Measured properties

formula & method & activation energy of diffusion [eV] \\
\hline
Ti (β, for U, 1188 to 1473 K) & experiment & 1.2706 \\